{"formula": "Cu0.9535Ti0.0465 (Fm-3m, A1 (fcc))", "source": "experimental", "unit cell": "a = 3.64 Å"}